composition	band gap (experimental) [eV]
SiC (P63mc, 2H (wurtzite), indirect, exciton band gap (exciton binding energy not added), optical absorption, 4.2 K)	3.33
CaO (Fm-3m, NaCl type)	7.5
SiC (F-43m, 3C, free-exciton edge plus 27 meV exciton binding energy, wavelength modulated absorption, 2 K)	2.42
ZnS (F-43m, sphalerite, at Γ)	3.6
GaAs (p-type)	1.43
HfO2 (amorphous, film, 70 nm film on Si, grown at 400 °C, slightly O-rich, XPS O 1s energy loss, 298 K)	5.65
Cu2S	1.21
Hg0.80Cd0.20Te (300 K)	0.17
NiO (from photoemission and inverse photoemission, cleaved (100) surface, XPS and X-ray BIS)	4.3
Fe2O3 (γ)	2.03
NaTaO3 (powder)	4.0
SiC (6H)	3.02
LuI3	4.2
GaAs (band-gap emission peak, electron-irradiated and annealed, Si-doped, photoluminescence, 77 K)	1.51
CsZnLaTe3 (orthorhombic, approximate)	2.12
AlB12 (α, thermal gap from intrinsic conductivity above about 1000 K, electrical conductivity)	2.2
Cu2ZnSnSe4 (I-4, kesterite)	1.0
BaSnS2 (monoclinic)	2.4
GaN (hexagonal)	3.4
WSe2 (hexagonal, indirect)	1.3
PbTe (direct, from K^2 against photon energy, optical absorption)	0.32
RbBr (Fm-3m, rocksalt)	7.4
SiO2 (amorphous, film, thermally grown, intrinsic photoconductivity threshold)	8.9
ZnIn2Se4 (direct, unpolarized, absorption, 85 K)	2.05
GaAs (cubic, direct, 4.2 K)	1.52
CdSb (indirect, infrared absorption edge)	0.42
SnO2 (P42/mnm, tetragonal)	3.54
Si (Fd-3m, diamond, indirect, extrapolated to 0 K, 0 K)	1.17
CsI (at zero pressure)	6.4
GaSe (direct)	2.03
GaAs (P63mc, wurtzite)	1.46
B (R-3m, β-B)	1.5